Laboratory data

## MgO (Fm-3m, (100) face, NaCl type, along [100])
Experimental results
Knoop hardness: 400 kgf/mm²

## SiC (25 g load, orientation-dependent)
Experimental results
Knoop hardness: 2880 kgf/mm²

## Ge
Experimental results
Knoop hardness: 750 kgf/mm²

## Si (1273 K)
Experimental results
Knoop hardness: 128 kgf/mm²